## Al0.24Ga0.76N (film, E1, partially relaxed on GaN, in the basal plane)
Experimental results
zone-centre LO phonon: 790.2 cm⁻¹

## Cd0.2Zn0.8Te (gap mode of Cd, not main mode, 293 K)
Experimental results
zone-centre LO phonon: 154 cm⁻¹

## InN (P63mc, wurtzite, E1, 488 nm excitation, 300 K)
Experimental results
zone-centre LO phonon: 592 cm⁻¹

## KBr
Experimental results
zone-centre LO phonon: 163 cm⁻¹

## ZnO (P63mc, film, wurtzite)
Experimental results
zone-centre LO phonon: 580 cm⁻¹

## GaAs
Experimental results
zone-centre LO phonon: 293 cm⁻¹

## GaN (P63mc, wurtzite, E1)
Experimental results
zone-centre LO phonon: 743 cm⁻¹

## CdTe (film, approximate, Cd-rich solar cell film)
Experimental results
zone-centre LO phonon: 168 cm⁻¹

## GaN (P63mc, film, wurtzite, E1, heteroepitaxial, residual stress)
Experimental results
zone-centre LO phonon: 741 cm⁻¹

## ZnSe (zincblende)
Experimental results
zone-centre LO phonon: 250 cm⁻¹

## NaCl
Experimental results
zone-centre LO phonon: 267 cm⁻¹

## ZnS0.6Se0.4 (Se-like (ZnSe-like) mode of two-mode mixed crystal)
Experimental results
zone-centre LO phonon: 234 cm⁻¹

## KBr
Experimental results
zone-centre LO phonon: 166 cm⁻¹

## ZnS (F-43m, zincblende)
Experimental results
zone-centre LO phonon: 351 cm⁻¹

## GaN (hexagonal, A1, undoped)
Experimental results
zone-centre LO phonon: 734 cm⁻¹

## GaN (P63mc, wurtzite, E1, heavily doped n-type)
Experimental results
zone-centre LO phonon: 741 cm⁻¹

## CdS (P63mc, wurtzite, E1, in the basal plane, 298 K)
Experimental results
zone-centre LO phonon: 305 cm⁻¹

## Al0.86Sc0.14N (P63mc, film, wurtzite, quasi-A1(LO), c-axis textured sputtered film under residual stress)
Experimental results
zone-centre LO phonon: 852.1 cm⁻¹

## ZnO (P63mc, wurtzite, A1)
Experimental results
zone-centre LO phonon: 579 cm⁻¹

## CuCl (F-43m, zincblende, 40 K)
Experimental results
zone-centre LO phonon: 210 cm⁻¹

## NaCl
Experimental results
zone-centre LO phonon: 264 cm⁻¹

## PbF2 (Fm-3m, film, fluorite)
Experimental results
zone-centre LO phonon: 340 cm⁻¹

## CdS (P63mc, wurtzite, A1)
Experimental results
zone-centre LO phonon: 305 cm⁻¹

## GaN (P63mc, film, wurtzite, A1, approximate, along c)
Experimental results
zone-centre LO phonon: 735 cm⁻¹